Reported measurements

EuMnO3 (Pnma, orthorhombic) by measurement -> magnetic order antiferromagnetic
MnO2 (orthorhombic) by measurement -> magnetic order antiferromagnetic
NdFe4Sb12 (polycrystal, only 83-84% Nd site occupancy) by measurement -> magnetic order ferromagnetic
Fe44B4F52 (amorphous, film) by measurement -> magnetic order ferromagnetic
GdCu3Fe4O12 (Im-3, A-site-ordered quadruple perovskite) by measurement -> magnetic order antiferromagnetic
V2WO6 (P42/mnm, tetragonal, noncollinear) by measurement -> magnetic order antiferromagnetic
Ho (ferromagnetic spiral, net moment along c) by measurement -> magnetic order ferromagnetic
ErRh4B4 (re-entrant superconductor, below lower transition) by measurement -> magnetic order ferromagnetic
PrFe2Ge2 (I4/mmm, ThCr2Si2 type, collinear, low temperature) by measurement -> magnetic order antiferromagnetic
HoMo6S8 (re-entrant superconductor, sinusoidally modulated just below ordering temperature) by measurement -> magnetic order ferromagnetic
Co2NbSn (low-temperature phase) by measurement -> magnetic order ferromagnetic
EuSe (ferromagnetic in small applied field) by measurement -> magnetic order antiferromagnetic
LaCo2P2 by measurement -> magnetic order ferromagnetic
Fe51.5Co23.4Ni25.1 by measurement -> magnetic order ferromagnetic
LiVSi2O6 (monoclinic pyroxene) by measurement -> magnetic order antiferromagnetic
BaMnF4 (weak canted moment) by measurement -> magnetic order antiferromagnetic